Values from experiment

formula, source, second-harmonic coefficient [pm/V]
"LiNbO3 (at 1064 nm, d31, congruent composition)", experimental, 4.4
"CaS2O6(H2O)4 (at 694.3 nm, d11)", experimental, 0.053
"Ca4GdO(BO3)3 (at 1064.2 nm, d33)", experimental, -1.87
"NH4H2PO4 (I-42d, I (tetragonal), d36, absolute value)", experimental, 0.53
"Ag3AsS3 (at 10600 nm, proustite, d31)", experimental, 10.4
"HgGa2S4 (at 1064 nm, d31, absolute value, relative to d36 of HgGa2S4)", experimental, 8.1
"CuGaSe2 (at 10600 nm, d36)", experimental, 27
"KNbO3 (at 1064 nm, d24, IRE sign convention, sign disputed)", experimental, 11.9
"Ba2NaNb5O15 (mm2, d33, fundamental 1064 nm where available)", experimental, -18.2
"Li2SO4(H2O) (at 1064 nm, d22, relative to quartz d11)", experimental, 0.4
"AgGaS2 (at 10600 nm, d36)", experimental, 13.4
"NH4H2PO4 (at 1064 nm, d14)", experimental, 0.53
LiIO3 (d31), experimental, 5.4
"CuBr (F-43m, at 946 nm, zincblende, d14)", experimental, -6.53
"KNbO3 (at 1064.2 nm, d15, point group mm2)", experimental, -12.36
"SiO2 (at 1064 nm, α-quartz, d11 (printed as d111), reference value)", experimental, 0.3